The valence and conduction bands of Pb2V3Se5O18 are separated by 3.14 eV.

The valence and conduction bands of AgAlSe2 are separated by about 2.55 eV.

Pd4Se is a metallic conductor, and has no bandgap.

AgInGeSe4 is a semiconductor. Its bandgap is approximately 1.58 eV.